Measured properties

composition, source, ionisation energy [eV]
GaSb ((110) face), experimental, 4.76
"K3Sb (film, effective photoemission threshold of photocathode)", experimental, 2.6
GaP, experimental, 6.01
"Si ((111) face, clean cleaved 2x1 surface, 298 K)", experimental, 5.35
"Si ((110) face, clean reconstructed surface)", experimental, 5.3
AgBr, experimental, 7.15
"BiSI (approximate, BiOI contamination on sample surface)", experimental, 6.1
"Xe (Fm-3m, fcc)", experimental, 9.8
"Cs3Sb (film, photoemission threshold, approximate)", experimental, 2
"CdS (P63mc, film, (0001) face, wurtzite, textured film on MoTe2, S-terminated polar face)", experimental, 6.9
LiI, experimental, 7.3
"BaTe (cubic, 298 K)", experimental, 4.8
"Si (Fd-3m, (100) face, diamond, clean 2x1 reconstructed surface)", experimental, 5.3
PbTe, experimental, 4.9
"LiF (approximate; called work function, vacuum level to valence band top)", experimental, 12.3
"InSb ((110) face, 1x1 surface)", experimental, 4.84
CuO (photoemission threshold), experimental, 5.34
InAs, experimental, 5.42
"FeSi2 (film, β, n-type film, epitaxial on Si(111))", experimental, 4.71
SiC (p-type; sum of electron affinity and band gap), experimental, 6.46
CsI, experimental, 6.4
"Ge ((111) face, c(2x8) reconstruction)", experimental, 4.7
Si, experimental, 5.17
InSb, experimental, 4.8